compound & method & Vickers hardness [kgf/mm²] \\
\hline
Rh0.558Pt0.442 (60 mass% Pt, HV 5) & experiment & 145 \\
ZnS (F-43m, sphalerite, 100 g load, polished with MgO on lead lap) & experiment & 185 \\
U (α, approximate, just below α-β transition, 941 K) & experiment & 10 \\
Si3N4 (P63/m, (001) face, β, HV 0.025) & experiment & 1330 \\
Cu (polycrystal, bulk metallurgical metal) & experiment & 40 \\
SiC (ceramic) & experiment & 1900 \\
Cu4Al3 & experiment & 616 \\
Pb4FeSb6S14 (jamesonite, natural mineral, mean, granular allotriomorphic sections) & experiment & 99 \\
FeAl (HV1, 1 kgf load) & experiment & 470 \\
Dy (10 kg load) & experiment & 42 \\
Cr7C3 (approximate) & experiment & 2100 \\
Fe3C (cementite) & experiment & 860 \\
Gd (298 K) & experiment & 66 \\
La (10 kg load) & experiment & 37 \\
CaCO3 (R-3c, calcite) & experiment & 110 \\
Ca (fcc) & experiment & 17 \\